Values from experiment

compound & method & Young's modulus [GPa] \\
\hline
Ni (293 K) & experiment & 199 \\
SiC (ceramic, commercial sintered, density 3.10 g/cm3) & experiment & 410 \\
BAs (F-43m, zincblende, averaged) & experiment & 326 \\
NiAl (Pm-3m, polycrystal, B2, stoichiometric, 298 K) & experiment & 188 \\
Al2O3 (ceramic, sintered, 99.8% pure, density 3.82 g/cm3) & experiment & 345 \\
Si3N4 (whiskers, along fibre) & experiment & 380 \\
Fe0.938Si0.062 (Fe-3.2 wt% Si, along [111]) & experiment & 295 \\
Nb & experiment & 110 \\
InSb (F-43m, zincblende, on (111) plane, along in (111) plane) & experiment & 62 \\
Al2O3 (ceramic, dense sintered, 298 K) & experiment & 366 \\
W (bcc) & experiment & 387 \\
BeO (polycrystal, 293 K) & experiment & 397 \\